Laboratory data

Q: What density has been measured for CdDy2S4 (Fd-3m, spinel)?
A: 5.28 g/cm³.

Q: What density has been measured for NH4CdPO4(H2O) (orthorhombic)?
A: 3.11 g/cm³.

Task: give the experimental result for InN (cubic).
Answer: density 6.97 g/cm³

Task: give the experimental result for Na0.4Ca0.6Al1.6Si2.4O8 (plagioclase (labradorite)).
Answer: density 2.7 g/cm³

Q: What density has been measured for LiAlSi2O6 (spodumene, specific gravity)?
A: 3.15 g/cm³.

Q: What density has been measured for CoSO4 (relative to water at 25 C, 298 K)?
A: 3.71 g/cm³.

Task: give the experimental result for PbO (litharge (tetragonal)).
Answer: density 9.3 g/cm³

Q: What density has been measured for Cd (initial density of shock samples)?
A: 8.639 g/cm³.